Experimental results

| formula | formation enthalpy [kJ/mol], experimental |
|---|---|
| Sr3Al2O6 (298 K) | -3544.7 |
| Ca3(PO4)2 (α, 298 K) | -4109.9 |
| HgSO4 (orthorhombic) | -704 |
| CuCl2 (monoclinic) | -216 |
| CrSi (298 K) | -60.4 |
| CaZrTi2O7 (zirconolite, 298.15 K) | -3713.8 |
| Na2CO3(H2O)10 (298 K) | -4077 |
| Li3AlF6 (rhomb, 298 K) | -3376.5 |
| AlI3 (298.15 K) | -314.6 |
| NaNO3 (R-3c, soda niter, 298.15 K) | -466.7 |
| KCl (cubic, 298 K) | -436.6 |
| LiH (298 K) | -91.1 |
| Mn3Si | -136.8 |
| MgTiO3 (298.15 K) | -1572.6 |
| Ba3(PO4)2 (trigonal) | -3960 |
| Al2O3 (γ, 298 K) | -1656.9 |